Values from experiment

compound & method & melting point [°C] \\
\hline
CaF2 (cubic) & experiment & 1423 \\
Ir (fcc) & experiment & 2442 \\
AgSbSe2 & experiment & 636 \\
AgTaCl6 (incongruent) & experiment & 374 \\
MnI2 (under vacuum) & experiment & 638 \\
CsNO3 & experiment & 404 \\
ZrN & experiment & 3000 \\
NaZnF3 (α, incongruent) & experiment & 744 \\